[lab-measured] Al0.85Sc0.15N (film, c-axis oriented sputtered film, 298 K): elastic constant C33 = 270 GPa